Measured properties

By experiment, one obtains for Fe3C (298 K) a formation enthalpy of 25.1 kJ/mol. By experiment, one obtains for Al2O3 (R-3c, α, 298 K) a formation enthalpy of -1671 kJ/mol. Measurements on LiNO2 (298 K) yield a formation enthalpy of -372.4 kJ/mol. By experiment, one obtains for BaUO4 (298.15 K) a formation enthalpy of -1993.8 kJ/mol. By experiment, one obtains for Fe2O3 (R-3c, Al2O3 type, 298 K) a formation enthalpy of -821.3 kJ/mol. By experiment, one obtains for Ba(ClO4)2 (298 K) a formation enthalpy of -809.8 kJ/mol. Measurements on Pt2I6 yield a formation enthalpy of -168 kJ/mol. Measurements on Cs2SO4 (298 K) yield a formation enthalpy of -1443 kJ/mol. By experiment, one obtains for CaO a formation enthalpy of -627.6 kJ/mol. By experiment, one obtains for CaTiSiO5 (298 K) a formation enthalpy of -2603.3 kJ/mol. Measurements on Ti2O3 (β, 298 K) yield a formation enthalpy of -1520.9 kJ/mol. By experiment, one obtains for CaO (298 K) a formation enthalpy of -634.7 kJ/mol. Measurements on (NH4)2SiF6 (cubic) yield a formation enthalpy of -2687 kJ/mol. Measurements on NH4IO3 (orthorhombic, 298 K) yield a formation enthalpy of -384 kJ/mol. By experiment, one obtains for Co2SiO4 (Pnma, olivine, 298.15 K) a formation enthalpy of -1406.7 kJ/mol. Measurements on Co(OH)2 (β, 298 K) yield a formation enthalpy of -539.7 kJ/mol. Measurements on Cs2SiF6 (298 K) yield a formation enthalpy of -2801 kJ/mol. By experiment, one obtains for SrN6 a formation enthalpy of 6.8 kJ/mol. Measurements on SrH2 yield a formation enthalpy of -177 kJ/mol. Measurements on NaI (cubic, 298 K) yield a formation enthalpy of -287.9 kJ/mol. Measurements on SrI2 (orthorhombic) yield a formation enthalpy of -568 kJ/mol. Measurements on Al2(SO4)3(H2O)18 (298.15 K) yield a formation enthalpy of -8865 kJ/mol. By experiment, one obtains for MnCO3 (298 K) a formation enthalpy of -895 kJ/mol. By experiment, one obtains for CuO (298.15 K) a formation enthalpy of -162 kJ/mol.